Values from experiment

## TbMo6S8
Measured results
superconducting temperature: 1.8 K

## Nb3Ge (Pm-3n, A15, approximate, highest reported)
Measured results
superconducting temperature: 23 K

## SmBa2Cu3O7 (film, onset, transition 5-7 K wide, oxygen content 7-delta, epitaxial on SrTiO3 or MgO)
Measured results
superconducting temperature: 91 K

## Hf20Nb21Ta20Ti19Zr20 (Im-3m)
Measured results
superconducting temperature: 6 K

## Nb
Measured results
superconducting temperature: 9.214 K

## Na2CsC60 (cubic)
Measured results
superconducting temperature: 12 K

## Gd1.2Mo6S8 (rhombohedral)
Measured results
superconducting temperature: 1.4 K

## Nb3Ge (Pm-3n, A15, metastable, near-stoichiometric material)
Measured results
superconducting temperature: 23 K

## La78Zn22 (amorphous)
Measured results
superconducting temperature: 4.15 K

## CaLaBaCu2.79Fe0.21O7
Measured results
superconducting temperature: 39 K

## La1.85Sr0.15Cu0.98Ni0.02O4 (zero resistance, oxygen content 4-y)
Measured results
superconducting temperature: 20 K

## BaPb0.75Bi0.25O3 (approximate, maximum of the series)
Measured results
superconducting temperature: 12 K